Reported measurements

compound, source, thermal conductivity [W/(m K)]
Mn (1000 K), measured, 14
"Zr (polycrystal, 200 K)", measured, 25.2
Al (approximate value), measured, 240
Si (1000 K), measured, 31.2
MgF2 (Kodak Irtran 1), measured, 14.6
"TiO2 (ceramic, corrected to zero porosity, 1273 K)", measured, 3.31
"Be (P63/mmc, polycrystal, hcp, electrolytic Be, pressed, 373 K)", measured, 138.6
"SiO2 (amorphous, fused silica, 1223 K)", measured, 2.68
"CoGe1.5Te1.5 (R-3, ternary skutterudite, rhombohedral, 300 K)", measured, 1.5
"MoSi2 (ceramic, sintered, 0-10% porosity, 1273 K)", measured, 13
"Si (film, polycrystalline CMOS gate poly-Si film)", measured, 17
"TiS2 (P-3m1, polycrystal, CdI2 type, lattice part, textured polycrystal, in the basal plane, 700 K)", measured, 2.36
"Os (smoothed fit to data, 298 K)", measured, 87.589
"BeO (ceramic, 373 K)", measured, 202
"SiC (ceramic, β, cubic, 293 K)", measured, 41.9
"Bi2S3 (Pnma, polycrystal, lattice part, doped with 0.5 wt% SnI4, 673 K)", measured, 0.54
KCl (300 K), measured, 6.574
"Al2O3 (ceramic, substrate of density 3.6 g/cm3)", measured, 21
"Cr2AlC (211 MAX phase, 298 K)", measured, 17.8
Fe (83 K), measured, 184
Ce (300 K), measured, 11.7
"FeSi2.43 (along [110], 300 K)", measured, 9.71
Cr2O3 (310 K), measured, 13.2
Al2O3 (298 K), measured, 46
"UO2.02 (3.7% porosity, 670 K)", measured, 4.18
"Pt (highest-purity specimen, 1200 K)", measured, 78
"Ag (solid at melting point, 1233.7 K)", measured, 362
"Be (P63/mmc, HCP, 298 K)", measured, 190
"CaO (ceramic, sintered, 0% porosity, 700 K)", measured, 9
Mo (293 K), measured, 144.9
"TiN0.79 (ceramic, 10-12% porosity, 1200 K)", measured, 26
"Ni0.76Al0.24 (polycrystal, nominal composition, 300 K)", measured, 21.37